Reported measurements

As measured, Pb3Sb2S6 (monoclinic) is found to have a density of 6.3 g/cm³.
As measured, NaN3 is found to have a density of 1.8 g/cm³.
As measured, NaAlSi3O8 (P-1, low-temperature albite) is found to have a density of 2.6 g/cm³.
FeSe2 (ferroselite) was studied experimentally, and its density equals 7.2 g/cm³.
As measured, Mg0.845Fe0.152SiO3 (orthorhombic pyroxene, 298 K) is found to have a density of 3.3 g/cm³.
As measured, PbCl(OH) (Pnma, laurionite) is found to have a density of 6.2 g/cm³.
As measured, Mo0.168Nb0.832 (298 K) is found to have a density of 8.9 g/cm³.
BaSe (Fm-3m, B1) was studied experimentally, and its density equals 5 g/cm³.
Ca2(Mg4.6Al1.4)(Si2.5Al5.5)O20(OH)4 (xanthophyllite) was studied experimentally, and its density equals 3.1 g/cm³.
As measured, Zr0.85Y0.3O2.15 (Fm-3m, cubic zirconia, ZrO2 with 15 mol% Y2O3) is found to have a density of 5.6 g/cm³.
As measured, Au2Bi (maldonite) is found to have a density of 16 g/cm³.
K5Mn2B2P5O19(OH)2 (monoclinic) was studied experimentally, and its density equals 2.8 g/cm³.
MnTiO3 (R3c, LiNbO3 structure (MnTiO3-II)) was studied experimentally, and its density equals 4.7 g/cm³.
As measured, Sc2O3 is found to have a density of 3.8 g/cm³.
As measured, WS2 (tungstenite, 283 K) is found to have a density of 7.5 g/cm³.
As measured, AgP2 is found to have a density of 5 g/cm³.
MgSO4(H2O) (kieserite) was studied experimentally, and its density equals 2.6 g/cm³.
CaGa2Se4 (Fddd, BaIn2Se4 type, directly measured density) was studied experimentally, and its density equals 4.7 g/cm³.
HoN (theoretical density, cubic) was studied experimentally, and its density equals 10 g/cm³.
As measured, CaV2O6(H2O)4 (rossite, listed as specific gravity) is found to have a density of 2.5 g/cm³.
CuFe2(SO4)4(H2O)6 (P21/c, ransomite, X-ray density) was studied experimentally, and its density equals 2.7 g/cm³.
Co2O3 was studied experimentally, and its density equals 5.1 g/cm³.
KAl2BSi3O10(OH)2 (boromuscovite, measured specific gravity, natural, mixed 1M and 2M1 polytypes) was studied experimentally, and its density equals 2.8 g/cm³.
Zn2B6O11(H2O)3.5 (powder) was studied experimentally, and its density equals 2.6 g/cm³.
Ba(Dy0.67W0.33)O3 (perovskite, from unit-cell volume) was studied experimentally, and its density equals 8 g/cm³.
As measured, Bi2Se3 (solid at melting point, 979 K) is found to have a density of 7.3 g/cm³.
As measured, Ca3Fe2Si3O12 (andradite garnet) is found to have a density of 3.9 g/cm³.
As measured, Bi2S3 is found to have a density of 7 g/cm³.
As measured, NaSb is found to have a density of 4 g/cm³.
As measured, Ag2F (calculated from crystal structure) is found to have a density of 8.8 g/cm³.
Cd2P2Se6 (rhombohedral, experimental density) was studied experimentally, and its density equals 5.1 g/cm³.
As measured, Fe4As5O13 (P-1, schneiderhöhnite, measured specific gravity) is found to have a density of 4.3 g/cm³.